Researchers measured AlN and found that its Vickers hardness is 12.2 GPa. When SiC (ceramic, hot pressed with 1.65 wt% Al, 0.5 wt% B4C, 2 wt% C, mostly 6H with 4H, 1 kgf load) is measured, the Vickers hardness is 20.3 GPa. Researchers measured Mg2Al4Si5O18 (ceramic, cordierite) and found that its Vickers hardness is 8.8 GPa. Researchers measured Ti5Si3 and found that its Vickers hardness is 9.8 GPa.